Laboratory data

When S3N2Cl2 is measured, the unit cell is a = 6.546 Å, b = 8.6 Å, c = 5.508 Å.
Researchers measured CeNi12B6 (298 K) and found that its unit cell is a = 9.63 Å.
When UO3 (Pm-3m, δ, ReO3 type) is measured, the unit cell is a = 4.16 Å.
Researchers measured Ce26Co11.05Ga5.95 (Sm26(CoxGa1-x)17 type) and found that its unit cell is a = 11.99 Å, c = 14.44 Å.
Researchers measured Ni2MnGa (Fm-3m, L2_1, 298 K) and found that its unit cell is a = 5.825 Å.
When AgLa3GeS7 (hexagonal) is measured, the unit cell is c = 5.84 Å.
Researchers measured K6Sn4(SO4)6Cl2 (P63, apatite) and found that its unit cell is c = 7.56 Å.
Researchers measured Hg4SiS6 (monoclinic) and found that its unit cell is b = 7.103 Å.
Researchers measured HgBa2Ca2Cu3O8 (ceramic, Hg-1223, tetragonal, nominal composition, excess oxygen, minor impurity phases) and found that its unit cell is a = 3.851 Å, c = 15.813 Å.
Researchers measured LiH (Fm-3m, NaCl type, 7Li isotope, 298 K) and found that its unit cell is a = 4.083 Å.
Researchers measured BaFe12O19 (P63/mmc, magnetoplumbite, along a, 298 K) and found that its unit cell is a = 5.876 Å.
Researchers measured ErRh1.1Sn3.6 (tetragonal, approximate composition) and found that its unit cell is a = 13.725 Å, c = 9.675 Å.
Researchers measured TeI (α) and found that its unit cell is a = 9.958 Å, b = 7.992 Å, c = 8.212 Å.
When MnPt (β1, primitive tetragonal, 50 at.% Pt, c/a = 1.298) is measured, the unit cell is a = 2.827 Å.
When Zn(H2O)6TiF6 (S6_1) is measured, the unit cell is a = 9.57 Å, c = 9.9 Å.
When K2TiO3 (orthorhombic) is measured, the unit cell is a = 10.04 Å, b = 6.95 Å, c = 5.46 Å.
Researchers measured Ba(Mn0.33Ta0.67)O3 (hexagonal ordered Ba(Sr0.33Ta0.67)O3 type) and found that its unit cell is a = 5.819 Å, c = 7.127 Å.
When ZrFe1.98Al0.02 (Fd-3m, C15 (MgCu2 type), 293 K) is measured, the unit cell is a = 7.085 Å.
When TaSe2 (R3m, 6R) is measured, the unit cell is a = 3.46 Å.
When Cs2IrF6 (hexagonal cell) is measured, the unit cell is a = 6.24 Å, c = 5 Å.
Researchers measured GaSb (F-43m, zincblende, 300 K) and found that its unit cell is a = 6.09 Å.
Researchers measured LiRbF2 and found that its unit cell is a = 5.83 Å, b = 11.16 Å, c = 7.86 Å.
When TiSi is measured, the unit cell is a = 6.544 Å.
When Na8(OH)2Se0.54Al6Si6O24 (P63, cancrinite type) is measured, the unit cell is a = 12.67 Å, c = 5.165 Å.
Researchers measured Br2 (orthorhombic (A14)) and found that its unit cell is a = 6.67 Å, b = 8.72 Å, c = 4.48 Å.
When CaCO3(H2O)6 (ikaite) is measured, the unit cell is a = 8.87 Å, b = 8.23 Å, c = 11.02 Å.
Researchers measured CuAl2 (θ' (tetragonal), metastable precipitate in Al matrix) and found that its unit cell is a = 4.04 Å, c = 5.8 Å.
When YLiSi (P-62m, Fe2P type) is measured, the unit cell is a = 7.023 Å, c = 4.212 Å.
Researchers measured H2O (P42/nmc, ice VI, 98 K) and found that its unit cell is a = 6.27 Å, c = 5.79 Å.
When Nd1.1417Fe4B4 (298 K) is measured, the unit cell is a = 7.124 Å.
When Ni50.7Mn33.4In15.6V0.3 (Fm-3m, powder, austenite, cubic L2_1, 270 K) is measured, the unit cell is a = 5.997 Å.
When Ba(Ni0.5Nb0.5)O3 (perovskite) is measured, the unit cell is a = 4.1 Å.